compound	heat capacity (lab-measured) [cal/(mol K)]
Ag2CO3 (298 K)	26.8
SiC (α hexagonal, 298 K)	6.4
Ga2O3 (298 K)	22.433
CoS (291 K)	11.33
CaO (298 K)	10.2
Ag (tabulated as Cv, said usable as Cp, 300 K)	6.1
AlF3(H2O)3.5 (mean over temperature range, 288 to 326 K)	50.3
Hf (α, 298.15 K)	6.15
U (α, 298 K)	6.609
FeSO4(H2O)7 (constant value given for the temperature range, 291 to 319 K)	96
SrCO3 (SOL-A, 298 K)	20.152
Gd (298.15 K)	8.86
Pt (Cp, 293 K)	6.1
TeCl4 (constant Cp from heat content, 298-497 K, 298 K)	33.2
V2O5 (298 K)	31
AlF3(H2O)3.5 (288 to 326 K)	50.5
TaCr2 (298 K)	17.34
MgCl2 (298 K)	17.04
NaCl (298 K)	11.88
KIO3 (298 K)	25.42